Laboratory data

When MoS2 (multilayer flake transistor contacts, n-type, with Sc) is measured, the Schottky barrier for electrons is 30 meV.
Researchers measured MoTe2 (exfoliated channel, flat-band condition, with Ti) and found that its Schottky barrier for electrons is 50 meV.